Measured properties

Measurements on Be (298 to 773 K) yield a linear thermal expansion coefficient of 15.8 10⁻⁶/K. Measurements on Mn (I-43m, α, recommended value, 293 K) yield a linear thermal expansion coefficient of 21.7 10⁻⁶/K. By experiment, one obtains for H2O (ice, 263 K) a linear thermal expansion coefficient of 55.8 10⁻⁶/K. By experiment, one obtains for Na8(Al6Si6O24)Cl2 (sodalite, cubic, 873 to 1173 K) a linear thermal expansion coefficient of 26 10⁻⁶/K. Measurements on MgCO3 (magnesite, in the basal plane, 313 K) yield a linear thermal expansion coefficient of 5.99 10⁻⁶/K. Measurements on Al2O3 (ceramic, purity >96%, 293 to 673 K) yield a linear thermal expansion coefficient of 7.2 10⁻⁶/K. By experiment, one obtains for NaAlSiO4 (nepheline) a linear thermal expansion coefficient of 9 10⁻⁶/K. Measurements on Si3N4 (ceramic, 298 to 1273 K) yield a linear thermal expansion coefficient of 3.4 10⁻⁶/K. Measurements on Ti (in the basal plane, 298 to 1273 K) yield a linear thermal expansion coefficient of 11 10⁻⁶/K. By experiment, one obtains for SiO2 (amorphous, 593 K) a linear thermal expansion coefficient of 0.55 10⁻⁶/K. Measurements on BN (ceramic, hexagonal, hot-pressed, 97% BN, perpendicular to molding pressure, 297 to 973 K) yield a linear thermal expansion coefficient of 0.88 10⁻⁶/K. By experiment, one obtains for Al2O3 (Alundum, approximate, 373 K) a linear thermal expansion coefficient of 8 10⁻⁶/K. Measurements on C (graphite, approximate value, along c) yield a linear thermal expansion coefficient of 26 10⁻⁶/K. Measurements on NaTl (500 K) yield a linear thermal expansion coefficient of 76 10⁻⁶/K. By experiment, one obtains for C (diamond, 193 K) a linear thermal expansion coefficient of 0.4 10⁻⁶/K. By experiment, one obtains for NaAlSi3O8 (low albite, along b, 300 K) a linear thermal expansion coefficient of 4.7 10⁻⁶/K. By experiment, one obtains for Ti2SC (average over a and c axes) a linear thermal expansion coefficient of 8.7 10⁻⁶/K. Measurements on Cu6Sn5 (η, 298 K) yield a linear thermal expansion coefficient of 16.3 10⁻⁶/K. Measurements on Cu (polycrystal, oxygen-free copper, 99.9%, 293 to 373 K) yield a linear thermal expansion coefficient of 16.9 10⁻⁶/K. By experiment, one obtains for CaSiO3 (ceramic, wollastonite) a linear thermal expansion coefficient of 7 10⁻⁶/K. By experiment, one obtains for Ge (diamond, 73 to 273 K) a linear thermal expansion coefficient of 4.5 10⁻⁶/K. Measurements on Ir0.7504Os0.1264Pt0.1232 (well-annealed alloy, provisional value, 800 K) yield a linear thermal expansion coefficient of 7.3 10⁻⁶/K. By experiment, one obtains for KF (300 to 352 K) a linear thermal expansion coefficient of 33.3 10⁻⁶/K. Measurements on CaO (1250 K) yield a linear thermal expansion coefficient of 14.29 10⁻⁶/K.